Values from experiment

## CdGeP2 (I-42d, chalcopyrite, along c)
Measured results
electronic permittivity: 9.9

## CuAlSe2 (from refractive index squared, 298 K)
Measured results
electronic permittivity: 6.3

## InN (F-43m, film, 2.2e+19 carriers per cm³, zincblende, n-type, degenerate, 298 K)
Measured results
electronic permittivity: 6.95

## Na0.97Ca0.03Al1.03Si2.97O8 (albite, at optical frequencies)
Measured results
electronic permittivity: 2.33

## InN (P63mc, wurtzite)
Measured results
electronic permittivity: 6.3

## MoS2 (2H, in the basal plane)
Measured results
electronic permittivity: 15.2

## GaSb (zincblende)
Measured results
electronic permittivity: 14.4

## Cu2O (Pn-3m, cubic)
Measured results
electronic permittivity: 6.9

## SiC (6H, in the basal plane, 300 K)
Measured results
electronic permittivity: 6.52

## NaBr (Fm-3m, NaCl type)
Measured results
electronic permittivity: 2.62

## NaBr
Measured results
electronic permittivity: 2.63

## BaTiO3 (square of refractive index)
Measured results
electronic permittivity: 5.8

## PbTe (8e+18 carriers per cm³, p-type, 300 K)
Measured results
electronic permittivity: 34.3

## CdSe (P63mc, wurtzite, directional average)
Measured results
electronic permittivity: 6.1

## GaP (F-43m, zincblende, 300 K)
Measured results
electronic permittivity: 9.07

## ZnO (P63mc, wurtzite, along c)
Measured results
electronic permittivity: 3.75

## NH4Cl (solid)
Measured results
electronic permittivity: 2.7

## CuCl (square of refractive index)
Measured results
electronic permittivity: 3.57

## NiFe2O4 (at 5000 nm, spinel, real part at about 5 um, above lattice modes)
Measured results
electronic permittivity: 7

## InP (300 K)
Measured results
electronic permittivity: 9.61

## ZnO (P63mc, film, wurtzite, in the basal plane)
Measured results
electronic permittivity: 3.7

## GaP0.25As0.75 (300 K)
Measured results
electronic permittivity: 10.291

## GaAs (background dielectric constant)
Measured results
electronic permittivity: 10.9

## InSb (400 K)
Measured results
electronic permittivity: 14.4